According to lab measurements, PbSe has a melting point of 1340 K.

According to lab measurements, SiF4 (triple point, 1340 mm Hg) has a melting point of 183 K.

According to lab measurements, NaAlSi3O8 (albite, liquidus temperature) has a melting point of 1370 K.

According to lab measurements, Pb2P2Se6 has a melting point of 1060 K.

According to lab measurements, Ru has a melting point of 2610 K.

According to lab measurements, H2Se has a melting point of 206 K.

In the laboratory, Bi2Se3 (rhombohedral) shows a melting point of 979 K.

In the laboratory, TaC shows a melting point of 4160 K.

In the laboratory, K (Im-3m, bcc, ambient pressure) shows a melting point of 338 K.

According to lab measurements, Ir (cubic) has a melting point of 2720 K.

In the laboratory, Rb shows a melting point of 312 K.

In the laboratory, GeTe (Fm-3m, NaCl type) shows a melting point of 997 K.